Reported measurements

composition & method & vacancy migration energy [eV] \\
\hline
NaCl (anion diffusion activation energy minus half the Schottky energy, for Cl) & experiment & 1.2 \\
NaCl (cation vacancy, migration enthalpy, for Na) & experiment & 0.71 \\
SrTiO3 (approximate, Arrhenius activation energy under applied electric field, for O) & experiment & 0.7 \\
LaF3 (tysonite, for F) & experiment & 0.26 \\